compound & method & unit cell \\
\hline
CeSI (R-3m, β, SmSI type) & experiment & a = 4.58 Å, c = 32.83 Å \\
Zn3As2 (I41cd, α, tetragonal, 300 K) & experiment & a = 11.779 Å, c = 23.643 Å \\
Ba3N4 (hexagonal) & experiment & a = 5.22 Å, c = 5.5 Å \\
(NH4)2HgNi(NO2)6 (cubic) & experiment & a = 10.46 Å \\
RhP2 (arsenopyrite, 298 K) & experiment & b = 5.794 Å \\
CrSi2 (grown from zinc flux, composition CrSi1.93) & experiment & a = 4.427 Å, c = 6.391 Å \\
MnSO4(H2O)5 (triclinic) & experiment & b = 10.7 Å, c = 6.1 Å \\
Rb2B4O7 (triclinic) & experiment & a = 9.86 Å, b = 10.653 Å, c = 6.649 Å \\
Co(NH3)6(SO3F)2 (Fm-3m, K2PtCl6 type (J1_1)) & experiment & a = 11.51 Å \\
CuCr2Se4 (Fd-3m, ceramic, spinel) & experiment & a = 10.334 Å \\
Pb0.87Bi4.08S7 (orthorhombic) & experiment & a = 13.27 Å, b = 59.7 Å, c = 4.04 Å \\
CeMg3 (Fm-3m, powder, BiF3 type) & experiment & a = 7.422 Å \\
LiNbS2 & experiment & a = 3.342 Å \\
CaSnO3 (perovskite, cubic or pseudocubic perovskite cell) & experiment & a = 3.92 Å \\
Ag3TlF6 (cryolite type) & experiment & a = 5.955 Å, b = 6.147 Å, c = 8.549 Å \\
Ni2P2O7 (α) & experiment & a = 13.093 Å, b = 8.275 Å, c = 8.974 Å \\
Cu(UO2)2(PO4)2(H2O)8 (P4/n, metatorbernite) & experiment & a = 6.972 Å, c = 17.277 Å \\
V3Si (Pm-3n, Cr3Si type) & experiment & a = 4.725 Å \\
Tl9BiTe6 (tetragonal, 298 K) & experiment & a = 8.86 Å, c = 13.05 Å \\
MnCO3 (R-3c, calcite type) & experiment & a = 4.771 Å, c = 15.664 Å \\
LaNi5 (before hydrogenation) & experiment & c = 3.98 Å \\
KMgSO4Cl(H2O)3 (kainite) & experiment & a = 19.72 Å, b = 16.23 Å, c = 9.53 Å \\
InTb3C (Pm-3m, cubic antiperovskite) & experiment & a = 4.918 Å \\
Gd1.14Fe4B4 (P42/n, 298 K) & experiment & a = 7.073 Å \\